Reported measurements

| composition | hyperfine field [T], measured |
|---|---|
| Fe2O3 (R-3c, hematite, antiferromagnetic state, highly crystalline, for Fe, 80 K) | 54.1 |
| FeOOH (feroxyhite (δ'), for Fe, 77 K) | 52 |
| FeF3 (P6/mmm, hexagonal tungsten bronze, for Fe, 4.2 K) | 56 |
| Fe0.724Mn0.276 (polycrystal, γ, antiferromagnetic phase, unresolved splitting, for Fe, 298 K) | 2.8 |
| Fe5Sn3 (hexagonal, 2(d) site, first component, for Fe, 297 K) | 23.1 |
| Y3Fe5O12 (garnet, octahedral site, for Fe) | 47 |
| Y3Co11B4 (2c site, for Co, 4.2 K) | 5 |
| Gd3Fe62B14 (subspectrum Fe1, site not assigned, multiphase sample, for Fe, 300 K) | 23.2 |
| La2Co14B (4e site, for Co, along c, 4.2 K) | 15.2 |
| Fe0.99W0.01 (dilute 178Hf impurity from 178W decay in Fe host, for Hf, 4.2 K) | 60.6 |
| Fe(OH)3 (bernalite, for Fe, 81 K) | 55.7 |
| NpAs (for Np, 4.2 K) | 470 |
| Ni0.4Zn0.6Fe2O4 (Fd-3m, spinel, A site, for Fe) | 28.5 |
| Fe2O3 (maghemite (γ), site with isomer shift 0.41 mm/s, for Fe, 300 K) | 50.5 |
| Fe2.91Sn0.09O4 (powder, spinel, tetrahedral A site, 55 nm particles, for Fe, 78 K) | 52.4 |
| Fe2O3 (R-3c, hematite, corundum type, bulk, extrapolated to 0 K, for Fe, 0 K) | 54.4 |